Experiments find that Al2Te3 has a heat of fusion of 11.95 kcal/mol.

Experiment gives Cd a heat of fusion of 1.52 kcal/mol.

Experiment gives NiSi a heat of fusion of 10.28 kcal/mol.

Experiments find that SF6 (I) has a heat of fusion of 1.2 kcal/mol.

Experiment gives Cd (P63/mmc, hexagonal close-packed) a heat of fusion of 1.48 kcal/mol.

Experiment gives U a heat of fusion of 2.185 kcal/mol.

Experiments find that K2SiO3 has a heat of fusion of 11.5 kcal/mol.

Experiment gives BeO (β) a heat of fusion of 15.7 kcal/mol.

Experiment gives TcF6 (cubic) a heat of fusion of 1.128 kcal/mol.

Experiment gives V2O4 (I) a heat of fusion of 27.21 kcal/mol.

Experiment gives NiSi a heat of fusion of 10.6 kcal/mol.